Reported measurements

composition	thermal conductivity (lab-measured) [W/(cm K)]
Bi (along c, 373.2 K)	0.0481
Sn (polycrystal, tetragonal, 295 K)	0.7
GaN (400 K)	1.5
Al2O3 (R-3c, corundum, along a, 318.4 K)	0.31
ZnSnAs2 (chalcopyrite, ordered phase, 298 K)	0.115
Na (273 K)	1.35
Zr (purity at least 99.9%, 3 K)	0.333
C (Fd-3m, diamond, type IIa, 200 K)	40.3
Al2O3 (specimen density and purity not shown, 783.2 K)	0.094
InP (F-43m, zincblende, 300 K)	0.77
ThO2 (500 K)	0.06
Ta (373.2 K)	0.577
SiC (P63mc, 4H, lightly doped, 300 K)	3.7
Mg0.97Ni0.03O (ceramic, solid solution, corrected to zero porosity, 1468.2 K)	0.0536
Au (fcc, 273 K)	3.14
Fe (bcc, 273 to 373 K)	0.71